Measurements on BaAl2Si3O10(H2O)4 (edingtonite, specific gravity) yield a density of 2.8 g/cm³.
Measurements on SiC (β, whiskers) yield a density of 3.19 g/cm³.